Laboratory data

In the laboratory, TaFeTe4 (C2/m, α, for Fe-Te, 95 K) shows a bond length of 2.613 Å.
According to lab measurements, Y0.6Pr0.4Ba2Cu3O7 (orthorhombic, Cu(2)-O(2) bond, for Cu-O) has a bond length of 1.9415 Å.
In the laboratory, (SeOCl2)2SnCl4 (short bond, for Se-Cl) shows a bond length of 2.13 Å.
In the laboratory, Rb2TeCl6 (Fm-3m, K2PtCl6 type, corrected for rigid-body thermal motion, for Te-Cl) shows a bond length of 2.541 Å.
According to lab measurements, CrS (four short bonds of elongated octahedron; two more at 2.88 A, for Cr-S) has a bond length of 2.43 Å.
According to lab measurements, MoO2 (distorted rutile, shorter of alternating metal-metal distances along chain, for Mo-Mo) has a bond length of 2.51 Å.
According to lab measurements, NaNiO2 (C2/m, monoclinic, for Na-O) has a bond length of 2.29 Å.
In the laboratory, Co76P24 (amorphous, for Co-P) shows a bond length of 2.28 Å.